composition & method & elastic constant C12 [GPa] \\
\hline
LiF (100 K) & experiment & 41.5 \\